Experimental results

According to lab measurements, ZnSe (1e+11 carriers per cm³, Cu-doped, Se-fired, average over range, Hall, 403 to 533 K) has a hole mobility of 16 cm²/(V s).
According to lab measurements, GaN (film, 3e+17 carriers per cm³, p-type, Mg-doped CVD film on c-sapphire, GaN buffer, 300 K) has a hole mobility of 10 cm²/(V s).
In the laboratory, La0.9Mg0.1CuOSe (P4/nmm, film, 2e+20 carriers per cm³, epitaxial, degenerate p-type, 298 K) shows a hole mobility of 4 cm²/(V s).
In the laboratory, Cd4Sb3 (β) shows a hole mobility of 900 cm²/(V s).
In the laboratory, BN (5e+18 carriers per cm³, cubic, p-type, Hall) shows a hole mobility of 500 cm²/(V s).
In the laboratory, GaAs (F-43m, zincblende, intrinsic or unintentionally doped, 300 K) shows a hole mobility of 400 cm²/(V s).
According to lab measurements, Hg0.79Cd0.21Te (6e+15 carriers per cm³, p-type, As doped, bulk, as-grown, Hall, 77 K) has a hole mobility of 600 cm²/(V s).
According to lab measurements, SiC (3C, at doping of 1e16 cm-3, 298 K) has a hole mobility of 40 cm²/(V s).
In the laboratory, Si (heavily B-diffused layer (1000 C), laser melted, sheet carrier density 3.4e16 cm-2) shows a hole mobility of 30 cm²/(V s).
In the laboratory, C (Fd-3m, diamond, drift, 298 K) shows a hole mobility of 2100 cm²/(V s).
According to lab measurements, Ge (Fd-3m, diamond, typical moderately doped material, 300 K) has a hole mobility of 1900 cm²/(V s).
According to lab measurements, Pb0.946Eu0.054Se (film, 8.9e+18 carriers per cm³, p-type, Ag doped, epilayer on BaF2, Hall coefficient at 1 T, Hall, 77.4 K) has a hole mobility of 580 cm²/(V s).
In the laboratory, Cu2O (film, epitaxial film, approximate value, Hall) shows a hole mobility of 90 cm²/(V s).
In the laboratory, In2Te3 (α, 298 K) shows a hole mobility of 50 cm²/(V s).
In the laboratory, Ge (Fd-3m, cubic, heavy holes, 300 K) shows a hole mobility of 1860 cm²/(V s).
According to lab measurements, Cu2ZnSnS4 (film, 1.3e+20 carriers per cm³, p-type, on sapphire/GaN substrate, Hall) has a hole mobility of 0.24 cm²/(V s).
In the laboratory, Sb2Te3 (8.9e+19 carriers per cm³, tetradymite-type, p-type, in the basal plane, Hall, 300 K) shows a hole mobility of 330 cm²/(V s).
According to lab measurements, Bi0.5Sb1.5Te3 (film, 3.8e+19 carriers per cm³, p-type, polycrystalline sputtered film annealed at 300 C, nominal composition (measured Bi 8.9, Sb 30.2, Te 60.9 at.%)) has a hole mobility of 105 cm²/(V s).
According to lab measurements, CdTe (F-43m, zincblende) has a hole mobility of 104 cm²/(V s).
In the laboratory, GaSb (cubic, 300 K) shows a hole mobility of 1400 cm²/(V s).
According to lab measurements, Si (uncompensated, 6x10^4 ohm cm, average of four samples, drift) has a hole mobility of 450 cm²/(V s).
According to lab measurements, Pb0.83Sn0.17Te (77 K) has a hole mobility of 13000 cm²/(V s).
According to lab measurements, Si (high-purity, lattice mobility, drift, 300 K) has a hole mobility of 470 cm²/(V s).
According to lab measurements, CdSb (film, 5e+15 carriers per cm³, undoped p-type, melt-grown foil) has a hole mobility of 1000 cm²/(V s).
According to lab measurements, CuGaSe2 (I-42d, 4e+16 carriers per cm³, p-type, vacuum annealed, 76 K) has a hole mobility of 0.2 cm²/(V s).
In the laboratory, CuInSe2 (film, 1.2e+16 carriers per cm³, p-type, evaporated, as-grown at 523) shows a hole mobility of 141 cm²/(V s).
According to lab measurements, GaAs (F-43m, zinc blende, 300 K) has a hole mobility of 435 cm²/(V s).
According to lab measurements, GaN (film, 8e+17 carriers per cm³, Mg-doped p-type, grown by NH3 MBE) has a hole mobility of 26 cm²/(V s).
In the laboratory, ZnO (film, 4.5e+17 carriers per cm³, p-type, N-doped, MBE-grown, approximate, Hall) shows a hole mobility of 1 cm²/(V s).
In the laboratory, PtSb2 (6.1e+16 carriers per cm³, p-type, low impurity content, Hall, 77 K) shows a hole mobility of 5840 cm²/(V s).
In the laboratory, CdTe (low field, intrinsic or lightly doped, 300 K) shows a hole mobility of 90 cm²/(V s).
According to lab measurements, FeSi2 (Cmce, film, 1.4e+18 carriers per cm³, β, Hall, 300 K) has a hole mobility of 4 cm²/(V s).